Q: What thermal conductivity has been measured for C (Fd-3m, diamond, type II, 373 K)?
A: 1500 W/(m K).

Task: give the experimental result for Si (amorphous, film, LPCVD 520 C, 97 nm thick, 300 K).
Answer: thermal conductivity 1.5 W/(m K)

Task: give the experimental result for BeO (α).
Answer: thermal conductivity 180 W/(m K)

Q: What thermal conductivity has been measured for Fe0.65Ni0.35 (Invar, 36% Ni taken as weight percent)?
A: 10.9 W/(m K).

Task: give the experimental result for Hg (solid, just below superconducting transition, 3.75 K).
Answer: thermal conductivity 167 W/(m K)

Q: What thermal conductivity has been measured for HfB2 (ceramic, hot pressed, 95% dense, 298 K)?
A: 104 W/(m K).

Task: give the experimental result for Cu (rough value, 273 K).
Answer: thermal conductivity 390 W/(m K)

Task: give the experimental result for SiC (α, approximate, 298 K).
Answer: thermal conductivity 100 W/(m K)

Task: give the experimental result for AgInSe2 (298 K).
Answer: thermal conductivity 0.99 W/(m K)

Q: What thermal conductivity has been measured for Al6Si2O13 (ceramic, mullite, 11.4% porosity, 500 K)?
A: 4.8 W/(m K).

Q: What thermal conductivity has been measured for BeO (298 K)?
A: 242 W/(m K).

Q: What thermal conductivity has been measured for Al (473 K)?
A: 238 W/(m K).